Another example is CdAlInS4, with a band gap of about 3.2 eV.

For Al0.2Ga0.8Sb, Eg = 0.94 eV.

AlGe2 is a metal (Eg = 0 eV).

PuAl2 is a metallic conductor, and has no band gap.